Reported measurements

According to lab measurements, BP (300 K) has an electronic permittivity of 7.8.